La0.9Sr0.1CoO3 (ceramic, rhombohedral perovskite (hexagonal axes), oxygen content nominal, 3-delta) by measurement -> unit cell a = 5.451 Å, c = 13.129 Å
WC (grains in Co-bonded hard alloy, nitrided and titanized, 298 K) by measurement -> unit cell a = 2.904 Å, c = 2.837 Å